Measured properties

Measurements on PbBrCl yield a melting point of 450 °C.

Measurements on Ne (solid) yield a melting point of -249 °C.

Measurements on Ca3Si2O7 yield a melting point of 1460 °C.

By experiment, one obtains for Mg2SiO4 (orthorhombic) a melting point of 1890 °C.

By experiment, one obtains for VN (Fm-3m, NaCl type) a melting point of 2050 °C.

By experiment, one obtains for BaI2 a melting point of 711 °C.

By experiment, one obtains for Cr0.819Ni0.181 (bcc α, solidus) a melting point of 1520 °C.

By experiment, one obtains for Sc a melting point of 1540 °C.

By experiment, one obtains for RbNp2(PO4)3 (NZP type (β), rhombohedral) a melting point of 1500 °C.

Measurements on Sc0.82Ba1.27F5 (β) yield a melting point of 965 °C.

Measurements on CaV8O21 yield a melting point of 645 °C.

Measurements on ZnI2 yield a melting point of 440 °C.

By experiment, one obtains for Ge2Bi2Te5 (trigonal, incongruent) a melting point of 590 °C.

Measurements on WC (simple hexagonal) yield a melting point of 2780 °C.

By experiment, one obtains for Mg (triple point temperature) a melting point of 650 °C.

Measurements on InSb (ZnS type) yield a melting point of 525 °C.